Laboratory data

In the laboratory, Cu0.706Zn0.294 (polycrystal, α, annealed, 298 K) shows a Young's modulus of 112 GPa. In the laboratory, Pt0.826Rh0.174 (10 wt% Rh, 1373 K) shows a Young's modulus of 164.9 GPa. According to lab measurements, Ga2O3 (β, suspended nanoflake) has a Young's modulus of 261 GPa. In the laboratory, Ti (film, pulsed laser deposited at room temperature on steel, compressive residual stress, approximate, 298 K) shows a Young's modulus of 110 GPa. In the laboratory, Ti (298 K) shows a Young's modulus of 106.4 GPa. In the laboratory, Th (fcc) shows a Young's modulus of 72.4 GPa. According to lab measurements, Al2O3 (R-3c, α) has a Young's modulus of 410 GPa. In the laboratory, Fe shows a Young's modulus of 200 GPa. In the laboratory, Cu (at 273 or 293 K) shows a Young's modulus of 120 GPa. According to lab measurements, Hf (low reliability) has a Young's modulus of 138 GPa. In the laboratory, Mg2Al4Si5O18 (cordierite) shows a Young's modulus of 132 GPa. In the laboratory, AlN (ceramic, liquid-phase sintered) shows a Young's modulus of 310 GPa. According to lab measurements, Cu has a Young's modulus of 132.4 GPa. According to lab measurements, C (diamond, diamond indenter) has a Young's modulus of 1050 GPa. According to lab measurements, Al (473 K) has a Young's modulus of 64 GPa. In the laboratory, CrN (Fm-3m, film, rock-salt) shows a Young's modulus of 250 GPa. In the laboratory, C (graphite, approximate, measured on carbon whiskers, in the basal plane) shows a Young's modulus of 800 GPa. In the laboratory, Zn (along c) shows a Young's modulus of 37.5 GPa. According to lab measurements, TiB2 (fibre, tensile modulus) has a Young's modulus of 510 GPa. In the laboratory, ZrO2 (ceramic, 298 K) shows a Young's modulus of 223.8 GPa. According to lab measurements, W (wire, 99.95 wt.% W, 298 K) has a Young's modulus of 405 GPa. In the laboratory, Pt (Fm-3m, fcc) shows a Young's modulus of 170 GPa. In the laboratory, Y3Al5O12 (Nd-doped) shows a Young's modulus of 277 GPa. In the laboratory, W (298 K) shows a Young's modulus of 402 GPa.